compound	reflectance (experimental) [%]
SbAs (R-3m, at 400 nm, stibarsen, R2 of bireflectance pair, polished section)	67.8
Si3N4 (amorphous, at 1240 nm, noncrystalline)	11
Au (film, at 1500 nm, freshly evaporated mirror coating)	98.2
K (at 589.3 nm, 298 K)	92
Ir (polycrystal, at 404 nm, fcc, polished)	66.1
Cu (at 2000 nm, polished surface)	96
Cu2FeSnS4 (at 400 nm, stannite, mean of natural samples, unpolarised light)	21.4
Au (film, at 600 nm, freshly evaporated opaque film)	91.9
GaAs (at 36100 nm, reststrahlen peak maximum, 298 K)	91
PdBi2 (C2/m, at 640 nm, froodite, R2, higher of two polarisations, natural mineral)	61.1
FeTiO3 (at 650 nm, ilmenite, natural mineral, in the basal plane)	20.4
Fe7S8 (at 589 nm, pyrrhotite, monoclinic, R_e, higher principal reflectance)	41.6
Al (film, at 1200 nm, approximate average)	90
Au (film, at 10000 nm, freshly evaporated)	98.4
As2S3 (orpiment, rounded value)	25
AsSbS3 (P21/c, at 400 nm, getchellite, R1, lower of two polarisations)	34.8
TiO2 (P42/mnm, at 589 nm, rutile)	19.8
Ag (at 193 nm)	22.8
Sb (at 9000 nm, polished)	72
Cu5FeS4 (at 370 nm, bornite, mean over measurements, unpolarised, polished ore)	22.2
Pt (film, at 600 nm, freshly evaporated opaque film)	75.2
Ag2Se (at 546 nm, naumannite, R1, lower of two principal reflectances)	35.6
Zn (at 507.1 nm, along c)	82.1
FeO(OH) (Pnma, at 540 nm, goethite, maximum)	14
As2S3 (amorphous, at 15000 nm)	15
Ni9Sb2S8 (P4/mmm, at 700 nm, tučekite, R1, polished section, natural mineral with minor Fe, Co)	51.8
CuGaS2 (I-42d, at 700 nm, gallite, natural mineral)	19.5
PbS (galena, visible light)	43
NiAs (P63/mmc, niccolite, green light, in the basal plane)	48.9
As4S5 (at 700 nm, uzonite, R1, polished section)	19
NaFeS2(H2O)2 (C2/c, at 580 nm, erdite, R1, minimum of bireflectance)	8.8
Cu3BiS3 (P212121, at 400 nm, wittichenite, R1, minimum polarisation)	35